Values from experiment

CaSO4 (anhydrite, given as specific gravity) | measured | density 2.95 g/cm³
AgCuSe (orthorhombic, 423 K) | measured | density 7.744 g/cm³
Cu6Sn5 (η, 298 K) | measured | density 8.28 g/cm³
Sr (printed as specific gravity) | measured | density 2.54 g/cm³
NH4ClO4 (solid, 298 K) | measured | density 2 g/cm³
Te (rhombohedral, 298 K) | measured | density 6.24 g/cm³
CaMg(CO3)2 (dolomite, 293 K) | measured | density 2.84 g/cm³
Re | measured | density 21.06 g/cm³
Cu(NO3)2(H2O)6 (288 to 298 K) | measured | density 2.05 g/cm³
Cs8Mo30Se32 (R-3, X-ray density from lattice parameters) | measured | density 6.18 g/cm³
Fe0.94Ge0.06 (α solid solution, heat treated at 1000 C) | measured | density 7.91 g/cm³
BeO | measured | density 3.06 g/cm³